| formula | bulk modulus [GPa], measured |
|---|---|
| CuMoO4 (P-1, powder, γ, second-order Birch-Murnaghan fit, B' fixed at 4) | 62 |
| Zn (P63/mmc, polycrystal, hcp) | 68.3 |
| Al (approximate value) | 70 |
| Zn3V2O8 (298 K) | 120 |
| W (300 K) | 323.2 |
| CuMoO4 (P-1, powder, α, second-order Birch-Murnaghan fit, B0' fixed at 4) | 67 |
| SiO2 (P42/mnm, stishovite, isothermal, 298 K) | 288 |
| NaAlSi2O6 (isothermal, approximate composition) | 125 |
| Dy2SrAl2O7 | 188 |
| AgGaS2 (I-42d, chalcopyrite) | 72 |
| NaBr (adiabatic, 298 K) | 21.07 |
| GaAs | 70 |
| Mg0.96Fe0.04SiO3 (Pnma, bridgmanite, Birch-Murnaghan fit, K0' = 3.99) | 253 |
| Cu0.9547Zn0.0453 | 133.9 |
| Mg2SiO4 (Pnma, olivine, 300 K) | 127 |
| KCl (from single-crystal elastic constants, 1023 K) | 10.9 |
| Co2GeO4 | 192 |
| NaCl (adiabatic, 596 K) | 21.74 |
| CaMoO4 (I41/a, powellite, adiabatic, 298 K) | 81 |
| B6O (ceramic, with <1% B2O3, extrapolated to zero porosity, 298 K) | 221 |
| KH (8-coordinate, high-pressure phase) | 28.5 |
| KCl0.832Br0.168 (adiabatic, 298 K) | 17.68 |
| Si (cubic) | 98 |
| Mg (polycrystal, 293 K) | 35.59 |
| Si3N4 (Fd-3m, polycrystal, γ (cubic spinel)) | 300 |
| U | 104 |
| Al | 77.9 |
| SmH3 (hexagonal (hcp metal sublattice), pressure derivative fixed at 4) | 70 |
| GaAs (cubic, from single-crystal elastic constants, 298 K) | 75.5 |
| Bi2Sr2CaCu2O8 (Bi2212, Birch-Murnaghan fit to compression data) | 68.6 |
| NaAlSiO4 (Pnma, calcium ferrite type, third-order Birch-Murnaghan fit, K0 and K0' both refined) | 185 |
| NaCl (halite, isotropic polycrystalline average) | 24.8 |